Values from experiment

## Pt (at STP)
Measured results
thermal conductivity: 73 W/(m K)

## SiO2 (amorphous, fused quartz)
Measured results
thermal conductivity: 1.4 W/(m K)

## ThO2 (fcc, 298 K)
Measured results
thermal conductivity: 9.7 W/(m K)

## Ti (1273 K)
Measured results
thermal conductivity: 22 W/(m K)

## Nb (2400 K)
Measured results
thermal conductivity: 76 W/(m K)

## Sb (rhombohedral)
Measured results
thermal conductivity: 24 W/(m K)

## Fe (commercially pure iron)
Measured results
thermal conductivity: 75 W/(m K)

## AlN (P63mc, ceramic, wurtzite, high-conductivity sintered body)
Measured results
thermal conductivity: 272 W/(m K)

## Al6Si2O13 (ceramic, mullite, 0% porosity, 473 K)
Measured results
thermal conductivity: 5.4 W/(m K)

## Al2O3 (ceramic, hot pressed, essentially pure, typical tool material, 373 K)
Measured results
thermal conductivity: 29 W/(m K)

## Al2O3 (ceramic, α, 99% alumina ceramic, density 3.90 g/cm3, 293 K)
Measured results
thermal conductivity: 25 W/(m K)

## Al (99.5% pure, 373 K)
Measured results
thermal conductivity: 206 W/(m K)

## PbSe (8e+17 carriers per cm³, p-type, 77 K)
Measured results
thermal conductivity: 3.9 W/(m K)

## UO2 (1273 K)
Measured results
thermal conductivity: 2.8 W/(m K)

## TiO2 (polycrystal, listed density 4157 kg/m3, 1200 K)
Measured results
thermal conductivity: 3.3 W/(m K)

## TiB2 (ceramic, monolithic, hot pressed, approximate value)
Measured results
thermal conductivity: 64 W/(m K)

## Mg (83 K)
Measured results
thermal conductivity: 186 W/(m K)

## Fe0.592Ni0.408 (273 K)
Measured results
thermal conductivity: 16 W/(m K)

## SiC (ceramic, commercial dense grade, nil apparent porosity, 673 K)
Measured results
thermal conductivity: 77 W/(m K)

## ZrB2 (ceramic, hot pressed, milled with WC, grain size 6 um, 298 K)
Measured results
thermal conductivity: 56 W/(m K)

## BN (ceramic, graphite-like)
Measured results
thermal conductivity: 25 W/(m K)

## PbS (cubic, 300 K)
Measured results
thermal conductivity: 2.5 W/(m K)

## C (polycrystal, graphite, 773 K)
Measured results
thermal conductivity: 76 W/(m K)

## Al2O3 (ceramic, engineering ceramic, density 3.8 g/cm3)
Measured results
thermal conductivity: 30 W/(m K)